Laboratory data

K2WO4 by measurement -> melting point 927 °C
LiCl by measurement -> melting point 613 °C
Pr (β) by measurement -> melting point 930 °C
SrTb2S4 (orthorhombic) by measurement -> melting point 1859 °C
Pt0.909Rh0.091 (composition converted from wt%) by measurement -> melting point 1825 °C
Na2BeF4 (α) by measurement -> melting point 578 °C
Co by measurement -> melting point 1492 °C
PuF6 (Pnma, triple point) by measurement -> melting point 51.59 °C
PBr3 by measurement -> melting point -42 °C
PuB6 (incongruent) by measurement -> melting point 2100 °C
PbBi4Te7 (incongruent) by measurement -> melting point 577 °C
RbMnBr3 (P63/mmc, CsNiCl3 type) by measurement -> melting point 452 °C
SiO2 (high cristobalite, cubic) by measurement -> melting point 1723 °C
NH4H2PO4 (tetragonal -42m) by measurement -> melting point 190 °C
K2CrO4 by measurement -> melting point 985 °C
Pt0.909Rh0.091 by measurement -> melting point 1840 °C
CsAgTeS3 (β-KAgTeS3 type, congruent) by measurement -> melting point 293 °C
Bi12GeO20 (I23, sillenite) by measurement -> melting point 935 °C
P2O5 (M-form (trigonal, volatile)) by measurement -> melting point 420 °C
Na3PO3S(H2O)12 by measurement -> melting point 60 °C
SrSc2O4 by measurement -> melting point 2200 °C
Sm3S4 by measurement -> melting point 1800 °C
V2O5 by measurement -> melting point 679 °C
LiBO2 by measurement -> melting point 850 °C
TaBe12 by measurement -> melting point 1850 °C
CrSi2 (approximate) by measurement -> melting point 1550 °C
FeCl2(H2O)4 by measurement -> melting point 90 °C
TaC by measurement -> melting point 3738 °C
ZnI2 by measurement -> melting point 446 °C
RbH2(NO3)3 by measurement -> melting point 45 °C
TiCl4 (monoclinic) by measurement -> melting point -23.2 °C
BiB3O6 by measurement -> melting point 708 °C